formula & method & refractive index \\
\hline
C (Fd-3m, at 434.1 nm, diamond, 293 K) & experiment & 2.4499 \\
BaAl2Si2O8 (at 589 nm, celsian, least principal value) & experiment & 1.585 \\
CoAl2O4 (Fd-3m, at 589 nm, spinel) & experiment & 1.74 \\
KH2PO4 (at 1357.1 nm, in the basal plane, 297.85 K) & experiment & 1.4848 \\
Cd (at 488 nm, along c) & experiment & 0.52 \\
FePO4(H2O)2 (at 589 nm, strengite, least principal value) & experiment & 1.707 \\
Ge2Sb2Te5 (amorphous, film, at 405 nm, 298 K) & experiment & 2.6 \\
BeSO4(H2O)4 (at 589 nm, tetragonal, in the basal plane, 298 K) & experiment & 1.472 \\